Zinc tin diarsenide has a bandgap of 0.7 eV.

For CuAgZnSnS4, the bandgap is approximately 1.4 eV.

It takes around 2.36 eV to lift an electron across the bandgap of Na2ZnGe2Se6.

ZrZn2 is metallic, so its bandgap is 0 eV.